Laboratory data

KCl (free vacancy, for Cl) | measured | vacancy migration energy 0.85 eV
Pb (Fm-3m, fcc) | measured | vacancy migration energy 0.54 eV
AgBr (for Ag, 448 to 623 K) | measured | vacancy migration energy 0.36 eV
C (diamond, neutral vacancy) | measured | vacancy migration energy 2.3 eV
KBr (for Br) | measured | vacancy migration energy 0.92 eV
Ta (Im-3m, bcc) | measured | vacancy migration energy 0.7 eV
Ge (monovacancy, approximate, heavily doped) | measured | vacancy migration energy 0.2 eV
Au (single vacancy; self-diffusion activation energy minus vacancy formation energy) | measured | vacancy migration energy 0.83 eV
NaCl (approximate, migration enthalpy from conductivity and diffusion, for Cl) | measured | vacancy migration energy 0.86 eV
Nb (Im-3m, bcc) | measured | vacancy migration energy 0.95 eV
PbF2 (Fm-3m, β, fluorite, 100 ppm Na+ doped, for F) | measured | vacancy migration energy 0.22 eV
Nb (bcc) | measured | vacancy migration energy 0.55 eV
Zn (P63/mmc, hcp, in the basal plane) | measured | vacancy migration energy 0.42 eV
C (Fd-3m, diamond, neutral vacancy, pure diamond, for C) | measured | vacancy migration energy 2.4 eV
Fe61Al39 (Pm-3m, B2, effective migration enthalpy) | measured | vacancy migration energy 1.7 eV
NaClO3 (for Na) | measured | vacancy migration energy 0.46 eV
BaF2 (Fm-3m, fluorite, for F) | measured | vacancy migration energy 0.5 eV
Si (Fd-3m, diamond) | measured | vacancy migration energy 0.45 eV
LiF (for Li) | measured | vacancy migration energy 0.66 eV
NaCl (Fm-3m, rocksalt, for Na) | measured | vacancy migration energy 0.75 eV
C (diamond, for C) | measured | vacancy migration energy 2.3 eV
Pt (fcc) | measured | vacancy migration energy 1.4 eV
Pd (fcc) | measured | vacancy migration energy 1.03 eV
Al (single vacancy) | measured | vacancy migration energy 0.6 eV